Reported measurements

| composition | core-level binding energy [eV], lab-measured |
|---|---|
| SnI2 (Sn 4d, referenced to Au 4f5/2 at 87.0 eV, for Sn) | 26.2 |